Experimental results

Ag (at 420 nm, native silver) was studied experimentally, and its reflectance equals 79.8 %.

Cu (at 500 nm) was studied experimentally, and its reflectance equals 54.8 %.